Reported measurements

formula, source, cohesive energy [kJ/mol]
"Th (enthalpy of atomization from standard state, 298 K)", experimental, 575
"S (enthalpy of atomization at 298 K, 298 K)", experimental, 278
K (standard sublimation enthalpy to gaseous atoms), experimental, 90
"Mn (standard enthalpy of atomization at 298 K, 298 K)", experimental, 283
Ho (0 K), experimental, 302.6
"SrO (atomization energy of the solid, per formula unit)", experimental, 1002
"Mg (enthalpy of atomization at 25 C, 298 K)", experimental, 150
"Nb (atomisation enthalpy at 298 K, from standard state, 298 K)", experimental, 721.3
"Ti (atomization enthalpy of standard state, 298 K)", experimental, 469.9
La (standard enthalpy of atomisation), experimental, 427
"Ti (heat of sublimation at 25 C, 298 K)", experimental, 469.3
"Mn (atomization enthalpy at 25 C, 298 K)", experimental, 283.3
"Li (sublimation enthalpy to monatomic gas at 298 K, 298 K)", experimental, 159.4
La, experimental, 431
"Fe (Im-3m, bcc)", experimental, 416
"Ga (atomization enthalpy at 298 K, 298 K)", experimental, 277
Ga (standard enthalpy of atomisation), experimental, 289
"C (standard enthalpy of atomization, not 0 K, 298 K)", experimental, 716.67
Ir (standard atomization enthalpy), experimental, 665
"Ru (P63/mmc, hcp)", experimental, 638.91
"Ge (enthalpy of atomisation at 298 K, 298 K)", experimental, 372
"Ba(OH)2(H2O)8 (enthalpy of atomisation at 298 K, 298.15 K)", experimental, 9931.6
Ta (standard sublimation enthalpy), experimental, 781.6
Ta, experimental, 783